Measured properties

Experiments find that CuTm5Pb3Se11 (orthorhombic) has a density of 7.7 g/cm³. Experiments find that IrSbS (tolovkite) has a density of 10 g/cm³. Experiments find that HgIn2Se4 (tetragonal, from X-ray lattice parameters) has a density of 6.3 g/cm³. Experiment gives AlCs(SO4)2(H2O)12 (Pa-3, 298 K) a density of 2 g/cm³. Experiment gives TiAl3 a density of 3.3 g/cm³. Experiment gives MnAl(PO4)(OH)2(H2O) (eosphorite, measured specific gravity) a density of 3.1 g/cm³. Experiment gives MgCO3(H2O)2 (barringtonite, triclinic) a density of 2.5 g/cm³. Experiment gives Mg0.76Mn1.24BO4 (P21/c, warwickite, monoclinic distorted) a density of 3.9 g/cm³. Experiment gives H3PO4 a density of 2 g/cm³. Experiments find that Fe2O3 (293 K) has a density of 5.1 g/cm³. Experiment gives Hg4In2Te3Cl8 (orthorhombic, calculated from X-ray cell) a density of 5.2 g/cm³. Experiments find that Pu (α, monoclinic) has a density of 20 g/cm³. Experiment gives Cu3N (cubic crystals) a density of 5.8 g/cm³. Experiment gives Fe (polycrystal, purified iron sheet, 99.95% Fe, annealed) a density of 7.9 g/cm³. Experiment gives SmBN2 (monoclinic, X-ray density) a density of 6.7 g/cm³. Experiments find that NdB6 has a density of 4.9 g/cm³. Experiments find that BaGeSe3 (orthorhombic, directly measured, below X-ray density) has a density of 4.7 g/cm³. Experiment gives KAlSi3O8 (adularia, natural, 90.5 mol% Or, 8.3% Ab) a density of 2.6 g/cm³. Experiments find that HgAl2Te4 (I-4, defect chalcopyrite, structure assignment uncertain) has a density of 5.8 g/cm³. Experiments find that K2Pd(SO3)2(H2O) has a density of 3 g/cm³. Experiment gives XeF3Sb2F11 (P-1, calculated from X-ray cell) a density of 4 g/cm³. Experiments find that Fe3(PO4)2(H2O)8 (C2/m, vivianite) has a density of 2.7 g/cm³. Experiments find that Au0.744Cu0.256 (polycrystal, hard drawn, from 90 wt% Au) has a density of 17 g/cm³. Experiment gives ICl2AlCl4 (monoclinic, X-ray density) a density of 2.6 g/cm³.